When SmFe11Ti (I4/mmm, ThMn12 type) is measured, the unit cell is a = 8.557 Å, c = 4.799 Å.

When Cd (hexagonal) is measured, the unit cell is a = 2.96 Å, c = 5.63 Å.

When CoGeTe (orthorhombic) is measured, the unit cell is a = 6.193 Å.

When Nd1.2Ba1.8Cu3O7 (ceramic, Nd-123, oxygen-annealed, O content nominal) is measured, the unit cell is a = 3.891 Å, b = 3.896 Å, c = 11.693 Å.

When SiC (P63mc, α, wurtzite) is measured, the unit cell is a = 3.081 Å, c = 5.039 Å.

When YMnO3 (P63cm, hexagonal) is measured, the unit cell is a = 6.125 Å, c = 11.41 Å.

Researchers measured (ZrO2)0.98(Y2O3)0.02 (P42/nmc, tetragonal, fluorite-type non-primitive cell, 298 K) and found that its unit cell is c = 5.177 Å.

When Ca11Si4O18F2 (triclinic, true triclinic cell) is measured, the unit cell is a = 23.839 Å, b = 7.105 Å, c = 16.755 Å.

When Fe2F5 (powder, tetragonal, rutile-related cell, 298 K) is measured, the unit cell is a = 8.05 Å, c = 9.56 Å.

Researchers measured Ce3Os4Ge13 (Pm-3n, Pr3Rh4Sn13 type) and found that its unit cell is a = 9.074 Å.

Researchers measured Mn0.89Cu0.11CoGe (P63/mmc, polycrystal, hexagonal Ni2In type, melt-spun ribbon, as-quenched, 298 K) and found that its unit cell is a = 4.097 Å, c = 5.283 Å.

When Gd2O2Se (P-3m1, hexagonal La2O3 type) is measured, the unit cell is a = 3.873 Å, c = 6.854 Å.

When Ca(BiO)2(CO3)2 (beyerite) is measured, the unit cell is a = 3.79 Å, c = 21.81 Å.

When Fe3B6Ni20 (Fm-3m, Cr23C6 type) is measured, the unit cell is a = 10.501 Å.

When KH2PO4 (orthorhombic, low-temperature phase, below -151.19 C) is measured, the unit cell is a = 10.52 Å, b = 10.44 Å, c = 6.9 Å.

When VCl3 (powder, FeCl3 type) is measured, the unit cell is c = 17.45 Å.